Experimental results

| composition | microindentation hardness [kgf/mm²], measured |
|---|---|
| TiN (film, load 100 g) | 2050 |
| Cr3C2 (50 g load) | 1300 |
| Sc5Si3 | 973 |
| GaAs (F-43m, (111) face, zincblende, bulk value) | 724 |
| TiB2 | 3400 |
| NbB2 (load 30 g) | 2600 |
| ScB2 (200 g load) | 1780 |
| Nb2C (load 30 g) | 2123 |
| TaB | 3130 |
| Al0.99923Cu0.00077 (polycrystal, solid-solution grain in air-cooled alloy, composition from hardness calibration curve, 298 K) | 23.2 |
| RhB1.1 (load 50 g, approximate composition) | 1213 |
| PrB4 | 1930 |
| ZrO2 | 1150 |
| Ag3SbS3 (pyrargyrite, natural mineral, mean value) | 88 |
| BaB6 (30 g load) | 3000 |
| TaN (ε, hexagonal B35) | 1100 |